Reported measurements

Task: give the experimental result for Ag2Te (α, monoclinic).
Answer: density 8.4 g/cm³

Task: give the experimental result for PuB6.
Answer: density 7.3 g/cm³

Task: give the experimental result for HgS (F-43m, metacinnabar, given as specific gravity of mineral).
Answer: density 7.7 g/cm³

Q: What density has been measured for BeO (P63mc, bromellite, X-ray density)?
A: 3 g/cm³.

Q: What density has been measured for SmSI (R-3m, rhombohedral)?
A: 5.3 g/cm³.

Q: What density has been measured for CaSi2O4(OH)2(H2O) (okenite, X-ray density)?
A: 2.3 g/cm³.

Task: give the experimental result for Ti (polycrystal, α' martensite (hexagonal), commercially pure, as-cast).
Answer: density 4.5 g/cm³

Q: What density has been measured for ZnO (P63mc, wurtzite)?
A: 5.7 g/cm³.

Task: give the experimental result for V2O3F (P42/mnm, rutile, X-ray density).
Answer: density 4.6 g/cm³

Task: give the experimental result for Zn2TiO4 (Fd-3m, spinel).
Answer: density 5.3 g/cm³

Task: give the experimental result for FeSbS (P21/c, gudmundite, natural mineral, specific gravity).
Answer: density 6.7 g/cm³

Task: give the experimental result for Si3N4 (α).
Answer: density 3.2 g/cm³

Task: give the experimental result for NiO (trigonal, X-ray density, 300 K).
Answer: density 6.9 g/cm³

Task: give the experimental result for Ir (cubic, 300 K).
Answer: density 23 g/cm³

Q: What density has been measured for Sm2(MoO4)3?
A: 5.4 g/cm³.

Task: give the experimental result for Bi6Mo2O15 (P2/c).
Answer: density 7.6 g/cm³